Laboratory data

As measured, Gd0.2Ce0.8O1.9 (for O, 1123 to 1273 K) is found to have an activation energy of ionic conduction of 0.86 eV.
As measured, NaBr (high-temperature range, from ln(sigma) vs 1/T, 873 to 1003 K) is found to have an activation energy of ionic conduction of 1.7 eV.
As measured, NH4Cl (solid, 313 to 443 K) is found to have an activation energy of ionic conduction of 1.1 eV.
Gd0.2Ce0.8O1.9 (Fm-3m, ceramic, fluorite, high-temperature range, for O) was studied experimentally, and its activation energy of ionic conduction equals 0.72 eV.
Sm0.2Ce0.8O1.9 (for O, 1123 to 1273 K) was studied experimentally, and its activation energy of ionic conduction equals 1 eV.